compound	exciton binding energy (measured) [eV]
CuAl0.2Ga0.8Se2 (A exciton, 10 K)	0.03
CdS (P63mc, wurtzite, B exciton)	0.029
InAs	0.0017
Ar (fcc, Wannier series Rydberg, fitted for n >= 2)	2.4
NaF (n=1 Frenkel exciton)	0.8
KBr (n=1 Frenkel exciton)	0.7
BaBiO3 (indirect exciton, n=1, Ba/Bi ratio 1.05, 300 K)	0.25
ZnO (P63mc, wurtzite, C exciton, vapor-grown)	0.056